composition & method & monoclinic angle β [°] \\
\hline
SnBr4 (monoclinic) & experiment & 103.92 \\
Ce2(WO4)3 & experiment & 110.03 \\
(PbS)1.14(NbS2)2 (monoclinic misfit layer, PbS sublattice) & experiment & 96.13 \\
BaTi(S2O7)3 & experiment & 93.154 \\
GeBr2 & experiment & 101.9 \\
ZrO2 (monoclinic, 777 K) & experiment & 99.05 \\
Li2CoSiO4 (γ_0, P2_1/n) & experiment & 90.6 \\
Gd(OH)2Cl (1s monoclinic) & experiment & 111.27 \\
K2Mg(SO4)2(H2O)4 (leonite) & experiment & 95.3 \\
Pb2CdWO6 (monoclinic) & experiment & 91 \\
Er5(BO3)2F9 (298 K) & experiment & 100.29 \\
Bi6Zn2Ta4O21 (β, low-temperature form (L-BZT)) & experiment & 100.38 \\
Sm2O3 (monoclinic B-type) & experiment & 100.1 \\
K2Ag4S3 & experiment & 108.3 \\
Na2Ga2SnS6 (β, monoclinic) & experiment & 109.82 \\
AmCl3(H2O)6 (monoclinic hexahydrate) & experiment & 93.61 \\
K2Ga2Sb3 (monoclinic) & experiment & 90.5 \\
NaGaBP2O7(OH)3 (monoclinic) & experiment & 116.64 \\
K2CaSi4O10(H2O)5 (cryptophyllite) & experiment & 94.68 \\
Fe5C2 (χ) & experiment & 97.7 \\
NaCaMn3(AsO4)3 (arseniopleite, alluaudite type, cell transformed to C2/c setting) & experiment & 114 \\
ZrO2 (monoclinic, 1229 K) & experiment & 98.783 \\
Pb2SO5 (lanarkite) & experiment & 115.93 \\
Cs4Ge2Se6 (monoclinic) & experiment & 124.12 \\
MgNdSi2O5N (diopside type pyroxene) & experiment & 105.7 \\
In10Pb5.5Fe1.5S22 (monoclinic) & experiment & 96.876 \\
LiMnSO4F (triplite) & experiment & 120.59 \\
(NH4)2(HSO4)(H2PO4) & experiment & 101.32 \\
ZrTe5 (monoclinic polytype, stoichiometry of polytype not verified) & experiment & 96.7 \\
CuO (powder, monoclinic, crystallite size 27.7 nm, 298 K) & experiment & 99.41 \\
Na3InP2 (monoclinic) & experiment & 92.4 \\
PbCu(SO4)(OH)2 (linarite) & experiment & 102.65 \\